{"formula": "Bi2ZnB2O7 (orthorhombic, 298 K)", "source": "experimental", "elastic constant C22 [GPa]": 131}